Experimental results

When BaF2 (nominal over transparency range) is measured, the refractive index is 1.47.